Reported measurements

(ZrO2)0.92(Y2O3)0.08 (ceramic, approximate value, >98% dense, for O) | lab-measured | activation energy of ionic conduction 0.8 eV
Li1.3Al0.3Ti1.7(PO4)3 (below 150 C, for Li) | lab-measured | activation energy of ionic conduction 0.35 eV
Ce0.9Sm0.1O1.95 (ceramic, from Arrhenius fit of sigma*T, for O) | lab-measured | activation energy of ionic conduction 0.66 eV
Ag2S (α, ionic part of conductivity only, above 179 C, for Ag) | lab-measured | activation energy of ionic conduction 0.14 eV
LiF (extrinsic, low-temperature region, for Li) | lab-measured | activation energy of ionic conduction 0.91 eV
PbF2 (fcc lattice, for F) | lab-measured | activation energy of ionic conduction 0.45 eV
La0.9Sr0.1Ga0.9Mg0.1O2.9 (for O) | lab-measured | activation energy of ionic conduction 1.02 eV
Li7La3Ta2O13 (for Li) | lab-measured | activation energy of ionic conduction 0.4 eV